Task: give the experimental result for Si (with SiO2, SiO2's edge is higher).
Answer: size of the conduction band offset 3.23 eV

Q: What size of the conduction band offset has been measured for HfO2 (ALD film on (-201) Ga2O3, with Ga2O3, HfO2's edge is higher)?
A: 1.3 eV.

Task: give the experimental result for Lu2O3 (film, with Ge, Lu2O3's edge is higher).
Answer: size of the conduction band offset 2.1 eV

Q: What size of the conduction band offset has been measured for ZnO (film, wurtzite, on 6H-SiC, type-II, with SiC)?
A: 1.01 eV.

Task: give the experimental result for Al2O3 (with GaN, Al2O3's edge is higher).
Answer: size of the conduction band offset 2.16 eV

Task: give the experimental result for CuO (powder, derived from valence offset and optical gaps, with CeO2, CuO's edge is higher).
Answer: size of the conduction band offset 0.48 eV

Task: give the experimental result for Ge (p-Ge on N,P-GaAs, with GaAs).
Answer: size of the conduction band offset 0.15 eV

Q: What size of the conduction band offset has been measured for Si ((100) face, ultrathin oxide, 850 C wet oxidation; from valence offset and measured oxide gap, with SiO2, SiO2's edge is higher)?
A: 3.39 eV.

Task: give the experimental result for In0.53Ga0.47As (n-N heterojunction, with InP).
Answer: size of the conduction band offset 0.21 eV

Q: What size of the conduction band offset has been measured for Al2O3 (with Si, Al2O3's edge is higher)?
A: 2.2 eV.

Task: give the experimental result for Si (with SiO2, SiO2's edge is higher).
Answer: size of the conduction band offset 3.3 eV

Task: give the experimental result for AlN (with GaN, along [0001]).
Answer: size of the conduction band offset 2.05 eV

Q: What size of the conduction band offset has been measured for CdTe (average, CdTe(111) on GaAs(001), with GaAs)?
A: 0.25 eV.

Task: give the experimental result for In0.53Ga0.47As (lattice-matched, with In0.52Al0.48As).
Answer: size of the conduction band offset 0.52 eV

Task: give the experimental result for Si (barrier from Si conduction band into thermal oxide conduction band, with SiO2, SiO2's edge is higher).
Answer: size of the conduction band offset 3.25 eV

Q: What size of the conduction band offset has been measured for CdTe ((110) face, crystalline CdTe on cleaved GaAs(110), with GaAs)?
A: 0.13 eV.

Q: What size of the conduction band offset has been measured for InN (film, nonpolar a-plane, from measured valence offset and known gaps, with GaN, GaN's edge is higher)?
A: 2 eV.

Q: What size of the conduction band offset has been measured for SiO2 (plasma oxidation of Si, with GaN, SiO2's edge is higher)?
A: 3.6 eV.

Task: give the experimental result for Al0.3Ga0.7As (with GaAs, Al0.3Ga0.7As's edge is higher).
Answer: size of the conduction band offset 0.24 eV

Q: What size of the conduction band offset has been measured for In0.48Ga0.52As (n-P heterojunction, with GaSb0.44As0.56)?
A: 0.47 eV.

Q: What size of the conduction band offset has been measured for Ge (n-N, <111B> substrate, assumes delta1 = delta2 = 0, with GaAs)?
A: 0.47 eV.

Task: give the experimental result for Al2O3 (film, ALD Al2O3 on PLD film, type I, with (Al0.2Ga0.8)2O3, Al2O3's edge is higher).
Answer: size of the conduction band offset 1.57 eV

Task: give the experimental result for Cu2O (film, annealed at 673 K, with CuO, Cu2O's edge is higher).
Answer: size of the conduction band offset 0.96 eV

Q: What size of the conduction band offset has been measured for GaAs (with Al0.3Ga0.7As, Al0.3Ga0.7As's edge is higher)?
A: 0.248 eV.